As measured, Au ((111) face) is found to have a work function of 5.3 eV.
C (vitreous carbon, clean surface) was studied experimentally, and its work function equals 4.42 eV.